TeO2 (at 589 nm, greatest principal value) by measurement -> refractive index 2.4
Gd2O3 (at 589 nm, B-type) by measurement -> refractive index 2
PbWO4 (I41/a, at 589 nm, stolzite, least principal value) by measurement -> refractive index 2.2
HgS (at 632.8 nm, α (cinnabar), along c) by measurement -> refractive index 3.2
PbSO4 (Pnma, at 430.8 nm, anglesite, middle principal value, 293 K) by measurement -> refractive index 1.9
Al2SiO5 (at 589 nm, sillimanite, pale brown crystal, greatest principal value) by measurement -> refractive index 1.7
MgSiO3 (at 589 nm, clinoenstatite, synthetic, greatest principal value) by measurement -> refractive index 1.7
SrCO3 (at 589 nm, strontianite, middle principal value) by measurement -> refractive index 1.7
GaAs (F-43m, at 546 nm, zinc blende) by measurement -> refractive index 4
RbH2PO4 (at 589 nm, in the basal plane) by measurement -> refractive index 1.5
BaSO4 (Pnma, at 589 nm, baryte, greatest principal value, 373 K) by measurement -> refractive index 1.6
(NH4)4CeF8 (at 589 nm, middle principal value) by measurement -> refractive index 1.5